- C1.55W0.1Y0.9 (highest reported): superconducting temperature (experimental) 14.8 K
- NbN (film, ultrathin (about 5 nm) sputtered film on sapphire, deposited without heating): superconducting temperature (experimental) 5.34 K
- Tl2Ba2Ca2Cu3O10 (Tl-2223): superconducting temperature (experimental) 112 K
- URhGe (approximate): superconducting temperature (experimental) 0.3 K